Measured properties

compound	unit cell (measured)
Mo3Al (Pm-3n, A15)	a = 4.95 Å
Ca2Mg0.044K0.020Fe0.032Al0.043Si0.933O4 (isolated from cement clinker; traces of Na, Ti, Mn, P)	a = 5.5 Å, b = 6.76 Å, c = 9.33 Å
PrH2 (Fm-3m, fluorite, 298 K)	a = 5.52 Å
KFeSi2O6 (Fe-leucite)	a = 13.21 Å, c = 13.97 Å
In2S3 (film, cubic, Sn-doped, Sn:In 0.5% in spray solution, 298 K)	a = 10.69 Å
SrO (Fm-3m, NaCl type (B1))	a = 5.13 Å
ZnSe (F-43m, zinc blende)	a = 5.65 Å
CeTiO3 (orthorhombic perovskite)	a = 5.57 Å, b = 5.58 Å, c = 7.87 Å
Ba3Ga2N4 (orthorhombic)	a = 6.2 Å, b = 10.51 Å, c = 10.07 Å
Ta0.70Rh0.30 (P42/mnm, σ)	a = 9.86 Å, c = 5.13 Å
Pb7F12Cl2 (P-6)	a = 10.27 Å, c = 3.99 Å
(NH3OH)6P6O18(H2O)4	a = 10.37 Å, b = 9.28 Å, c = 7.28 Å